Reported measurements

LiH by measurement -> formation enthalpy -89.1 kJ/mol
In2Te3 by measurement -> formation enthalpy -191.7 kJ/mol
UIn3 (Pm-3m, AuCu3 type, 298 K) by measurement -> formation enthalpy -63.7 kJ/mol
NaAlSiO4 (nepheline, 298.15 K) by measurement -> formation enthalpy -2092.1 kJ/mol
Nb2N (hexagonal) by measurement -> formation enthalpy -253.3 kJ/mol
BiCl3 (298 K) by measurement -> formation enthalpy -379.1 kJ/mol
PaCl5 (298 K) by measurement -> formation enthalpy -1145 kJ/mol
MgH2 (298 K) by measurement -> formation enthalpy -75 kJ/mol
GdF3 (orthorhombic, 298 K) by measurement -> formation enthalpy -1699 kJ/mol
PbSO4 (anglesite, 298.15 K) by measurement -> formation enthalpy -919.94 kJ/mol
CsH (298 K) by measurement -> formation enthalpy -54.2 kJ/mol
UO2(OH)2 (orthorhombic, 298 K) by measurement -> formation enthalpy -1535 kJ/mol